| composition | saturation magnetisation [T], measured |
|---|---|
| MnFe2O4 (Fd-3m, spinel, 300 K) | 0.52 |
| Ba2Zn2Fe12O22 (Y-phase hexagonal ferrite) | 0.285 |
| Co (99% Co) | 1.79 |
| Fe78Pd2B20 (amorphous, spontaneous polarisation, metallic glass, 298 K) | 1.5 |
| Mn2.6Ga (I4/mmm, film, D0_22, on SrTiO3 (001), 300 K) | 0.44 |
| Co70Fe5Si15B10 | 0.666 |
| Fe (unpurified iron, saturation flux density) | 2.15 |
| Ni0.45Zn0.45Fe2.1O4 (Fd-3m, ceramic, spinel, at 10 kOe, 2.24% porosity) | 0.5242 |